Values from experiment

- Bi (5d5/2, for Bi): core-level binding energy (experimental) 23.9 eV
- V (3s, for V): core-level binding energy (experimental) 66.4 eV
- Au (film, 4f7/2, cleaned film, external standard, for Au): core-level binding energy (experimental) 84 eV
- Fe3O4 (powder, Fe 2p1/2, hydrothermally formed, surface rich in Fe2+, for Fe): core-level binding energy (experimental) 724.1 eV
- Eu (4d, 9D6 multiplet component, for Eu): core-level binding energy (experimental) 127.7 eV
- ZnO (2p3/2, bulk, for Zn): core-level binding energy (experimental) 1022 eV
- Au (4f7/2, relative to Fermi level, for Au): core-level binding energy (experimental) 83.98 eV
- NiO (film, 2p3/2 main component, film deposited at 19.4% O2, C 1s at 284.8 eV, for Ni): core-level binding energy (experimental) 854.15 eV
- Ge (2p1/2, for Ge): core-level binding energy (experimental) 1248.1 eV
- W2N (film, fcc, 4f7/2, in W-Si-N film with 2.6 at.% Si, for W): core-level binding energy (experimental) 32.8 eV
- Ga2O3 (C2/m, film, β, 2p3/2, after 300 s Ar+ etching, O-deficient surface, for Ga): core-level binding energy (experimental) 1118.1 eV
- Al2O3 (film, Al 2p, component of passive oxide layer on Ti6Al4V film, for Al): core-level binding energy (experimental) 73.6 eV
- Sn (3d, for Sn): core-level binding energy (experimental) 484.6 eV
- KHSO4 (S 2p, C 1s reference 285 eV, for S): core-level binding energy (experimental) 169.8 eV
- Ti2O3 (O 1s, average of database entries, for O): core-level binding energy (experimental) 529.6 eV
- Ti (2p1/2, for Ti): core-level binding energy (experimental) 460 eV